Experimental results

compound & method & diffusion prefactor D0 [cm²/s] \\
\hline
Al0.2680Ni0.7320 (polycrystal, for Ni, 1273 to 1623 K) & experiment & 3.11 \\
Fe (α, bcc, for Fe) & experiment & 118 \\
Pt (polycrystal, low-energy term of two-exponential fit, for Pt, 773 to 1998 K) & experiment & 0.034 \\
Ni (Fm-3m, fcc, 1.7-4.0 at.% Mn, for Mn, 1373 to 1523 K) & experiment & 7.5 \\